Values from experiment

- LiF (Fm-3m, NaCl type, 298 K): elastic constant C44 (measured) 63.64 GPa
- Na (78 K): elastic constant C44 (measured) 5.77 GPa
- ZnS (cubic, adiabatic, 298 K): elastic constant C44 (measured) 45 GPa
- ZnS (cubic, 298 K): elastic constant C44 (measured) 44.3 GPa
- CaMg(CO3)2 (R-3, dolomite): elastic constant C44 (measured) 39.8 GPa
- SiC (6H): elastic constant C44 (measured) 163 GPa
- LiNbO3 (trigonal 3m, 298 K): elastic constant C44 (measured) 60 GPa
- ZnSe (298 K): elastic constant C44 (measured) 44.1 GPa
- Ge (Fd-3m, diamond, 298 K): elastic constant C44 (measured) 66.9 GPa
- MgSiO3 (enstatite (orthorhombic pyroxene), 298 K): elastic constant C44 (measured) 77.6 GPa
- Re (P63/mmc, hcp): elastic constant C44 (measured) 163 GPa
- TeO2: elastic constant C44 (measured) 26.5 GPa